| Compound | E_g (eV) |
|---|---|
| NpAl2 | 0 |
| NpOs2 | 0 |
| NpPt3 | 0 |
| CuTa2O6 | 2.4 |
| Sr2GeGa2S6O | 3.15 |
| Bi12SiO20 | 3.25 |